Laboratory data

When Li2SO4(H2O) (monoclinic, 298 K) is measured, the elastic constant C15 is -1.96 GPa.

When CaMg(CO3)2 (R-3, dolomite, 298 K) is measured, the elastic constant C15 is 13.7 GPa.

Researchers measured NaAlSi2O6 (jadeite, 298 K) and found that its elastic constant C15 is 4 GPa.

Researchers measured CaSO4(H2O)2 (gypsum, 298 K) and found that its elastic constant C15 is -7 GPa.

When BiB3O6 (α, 298 K) is measured, the elastic constant C15 is -32 GPa.